Researchers measured ThOI2 (298 K) and found that its formation enthalpy is -992.4 kJ/mol.